Measured properties

## YAlO3 (at 1079 nm, Nd3+ doped, along c)
Measured results
refractive index: 1.9

## BiFeO3 (film, at 600 nm, perovskite, polycrystalline film with some voids, maximum of graded layer, 298 K)
Measured results
refractive index: 3.2

## MgCl2 (at 589 nm, hexagonal, along c, 298 K)
Measured results
refractive index: 1.6

## Mn1.82Al1.86Mg0.24Fe0.09Si0.98O5(OH)4 (P63, at 589 nm, kellyite, least principal value)
Measured results
refractive index: 1.6

## CsClO4 (orthorhombic, middle principal value)
Measured results
refractive index: 1.5

## SiO2 (amorphous, at 193 nm, glass)
Measured results
refractive index: 1.6

## BaFCl (at 589 nm, middle principal value)
Measured results
refractive index: 1.6

## Se (at 10600 nm, trigonal, along c)
Measured results
refractive index: 3.4

## LiB3O5 (Pna21, at 1100 nm, greatest principal value)
Measured results
refractive index: 1.6

## Cr2O3 (film, at 248 nm)
Measured results
refractive index: 1.9

## CaF2 (Fm-3m, at 1571.5 nm, fluorite, 291 K)
Measured results
refractive index: 1.4

## FeO(OH) (Cmc21, at 589 nm, lepidocrocite, γ, least principal value)
Measured results
refractive index: 1.9

## Ca4Al2O7(H2O)12 (at 589 nm, hexagonal, along c)
Measured results
refractive index: 1.5

## BaSO4 (Pnma, at 589 nm, baryte, least principal value, 220 K)
Measured results
refractive index: 1.6

## ScF3 (film, at 700 nm)
Measured results
refractive index: 1.5

## Pu(SO4)2(H2O)4 (at 589 nm, least principal value)
Measured results
refractive index: 1.6

## Al2(SO4)(OH)4(H2O)7 (at 589 nm, aluminite, middle principal value, 298 K)
Measured results
refractive index: 1.5

## SiO2 (amorphous, at 644 nm, fused silica)
Measured results
refractive index: 1.5

## (NH4)2UO2(NO3)4(H2O)2 (at 589 nm, middle principal value)
Measured results
refractive index: 1.6

## SiO2 (film, for wavelengths 1000-2000 nm)
Measured results
refractive index: 1.4

## AgGaS2 (at 5300 nm, in the basal plane, 293 K)
Measured results
refractive index: 2.4

## Si (film, infrared transparent region)
Measured results
refractive index: 3.5

## PbTlAs5S9 (Pbca, at 589 nm, hutchinsonite, greatest principal value)
Measured results
refractive index: 3.2

## NiSO4(H2O)7 (P212121, at 589 nm, morenosite, middle principal value)
Measured results
refractive index: 1.5